compound	thermal conductivity (experimental) [W/(m K)]
H2 (solid, solid, para with 0.5% ortho, 6 K)	30
WSe2 (bulk, along c)	2
Fe (bcc, 298 K)	80.2
Al2O3 (773 K)	14.6
CaF2 (353 K)	7.95
Pb (273 K)	36.3
Os (P63/mmc, hcp, 273 to 373 K)	87.1
Ge (diamond cubic, 293 K)	59
Al2O3 (ceramic, 99% Al2O3, 298 K)	29.3
Al2O3 (single crystal or low-porosity sintered, 673 K)	13
W0.802Re0.198 (523 K)	50
Re (673 K)	44.16
Bi0.48Sb1.52Te2.91Se0.09 (polycrystal, p-type, Pb-doped, pressed powder, along pressing direction, 517 K)	1.64
PbSe (polycrystal, total, n-type, 1% Sb doped, 873 K)	1.38
VN	11.25
Al2SiO5 (kyanite, along b, 366 K)	14.4
KF (83 K)	23.8
Pd (573 K)	79
Pt (listed for metal coatings, 298 K)	71.6
SiO2 (amorphous, quartz glass)	1.51
Mo (bcc, 298 K)	146
B4.3C (673 K)	23
GaAs	45.2
ThS (95.59% dense, 573 K)	34.3
ZnO (along c, 300 K)	54
Fe (commercial purity)	72.7
ZrSiO4 (I41/amd, zircon, natural mineral, along a, 366 K)	4.24
Pu (α-Pu, 300 K)	6.74
Ar (solid, 77 K)	0.31
Cd (293 K)	96
CuInTe2 (I-42d, chalcopyrite, 300 K)	4.9
Pt (400 K)	71.8